When DyAl2 is measured, the Curie-Weiss temperature is 64 K.
Researchers measured GdPtSn (F-43m, MgAgAs type) and found that its Curie-Weiss temperature is 24 K.
When NaFe3(HPO3)2(H2PO3)6 (Curie-Weiss fit 200-300 K) is measured, the Curie-Weiss temperature is -21 K.
Researchers measured Ti8Fe3Ru18B8 (fit 200-300 K) and found that its Curie-Weiss temperature is 95 K.